Researchers measured PuCl3 and found that its melting point is 1040 K. When Ni44.4Mn36.2Sn14.9Cu4.5 (polycrystal) is measured, the melting point is 1310 K. Researchers measured Al2O3 (R-3c, corundum) and found that its melting point is 2340 K. Researchers measured BeO and found that its melting point is 2830 K. When Rb2S is measured, the melting point is 698 K. When CS2 is measured, the melting point is 161 K. When O2 (solid) is measured, the melting point is 54 K. Researchers measured CrO2Cl2 and found that its melting point is 176 K. Researchers measured Re and found that its melting point is 3440 K. When PH3 is measured, the melting point is 141 K. Researchers measured Tl2CO3 and found that its melting point is 545 K. When CdTe (F-43m, zincblende) is measured, the melting point is 1370 K. Researchers measured PtSb2 (congruent) and found that its melting point is 1500 K. When Ni3Mn is measured, the melting point is 1500 K. When Zr2Be17 is measured, the melting point is 2260 K. Researchers measured BF3 and found that its melting point is 144 K. Researchers measured Al6Si2O13 (mullite, incongruent) and found that its melting point is 2100 K. Researchers measured BaB4O7 and found that its melting point is 1180 K. Researchers measured O2 (solid) and found that its melting point is 54 K. When W (bcc) is measured, the melting point is 3690 K. When CuInTe2 (chalcopyrite) is measured, the melting point is 1050 K. Researchers measured Fe2O3 (trigonal) and found that its melting point is 1840 K. Researchers measured Na (Im-3m, bcc) and found that its melting point is 370 K. Researchers measured Be3N2 (α) and found that its melting point is 2470 K. Researchers measured BaF2 and found that its melting point is 1620 K. When Y is measured, the melting point is 1800 K. When Ti (99.0% pure) is measured, the melting point is 1940 K. When K2Cr2O7 is measured, the melting point is 668 K. Researchers measured SiO2 and found that its melting point is 2000 K. Researchers measured CeB4 (incongruent) and found that its melting point is 2650 K. When Nd is measured, the melting point is 1290 K. Researchers measured NaI and found that its melting point is 920 K.